Table 1. Forbidden gap of some solids
Material	$E_g$ (eV)
Ce₃PtIn₁₁	0
CuIn2Se3.5	1.22
Ce₂CoIn₈	0
Cd(InTe₂)₂	1.15